Values from experiment

As measured, Li (polycrystal, for Pb, 402 to 442 K) is found to have a diffusion prefactor D0 of 160 cm²/s.
CdTe (at maximum Cd pressure, for In, 873 to 1173 K) was studied experimentally, and its diffusion prefactor D0 equals 0.00171 cm²/s.
As measured, Cu0.92Be0.08 (for Be) is found to have a diffusion prefactor D0 of 0.0318 cm²/s.
As measured, Fe (Im-3m, α, bcc, paramagnetic range, for Cu) is found to have a diffusion prefactor D0 of 0.57 cm²/s.
As measured, Si (positive vacancy term, scales p/ni, for B) is found to have a diffusion prefactor D0 of 0.72 cm²/s.
Ta (Im-3m, bcc, for O) was studied experimentally, and its diffusion prefactor D0 equals 0.0044 cm²/s.
In (for In, along a, 312 to 417 K) was studied experimentally, and its diffusion prefactor D0 equals 3.7 cm²/s.
As measured, Si (interstitial, for Ag, 1297 to 1598 K) is found to have a diffusion prefactor D0 of 6e-05 cm²/s.
As measured, Fe (bcc, for Fe) is found to have a diffusion prefactor D0 of 118 cm²/s.
As measured, Cr0.201Fe0.799 (polycrystal, bcc, for Ni) is found to have a diffusion prefactor D0 of 0.007 cm²/s.
ZnS (P63mc, wurtzite, single fit over entire range, for Zn, 1198 to 1348 K) was studied experimentally, and its diffusion prefactor D0 equals 3.2e+07 cm²/s.
Zr (β, for Zr, 1373 to 1773 K) was studied experimentally, and its diffusion prefactor D0 equals 0.00024 cm²/s.